composition & method & elastic constant C11 [GPa] \\
\hline
Fe (298 K) & experiment & 226 \\
KI (298 K) & experiment & 28 \\
Pd (adiabatic, 293 K) & experiment & 234 \\
CsBr (Pm-3m, CsCl type, 298 K) & experiment & 31 \\
W (80 K) & experiment & 533 \\
SiO2 (quartz) & experiment & 86 \\
CaF2 (160 K) & experiment & 168 \\
MgO (periclase, 873 K) & experiment & 253 \\
SrO (200 K) & experiment & 173 \\
V (Im-3m, bcc, 300 K) & experiment & 231 \\
KBr (773 K) & experiment & 23 \\
MgSiO3 (enstatite (orthorhombic pyroxene), 298 K) & experiment & 225 \\
NiSO4(H2O)6 (tetragonal, 298 K) & experiment & 32 \\
Mo & experiment & 455 \\
Na (Im-3m, bcc, adiabatic, 300 K) & experiment & 7.4 \\
InSb (F-43m, β-ZnS type, 298 K) & experiment & 67 \\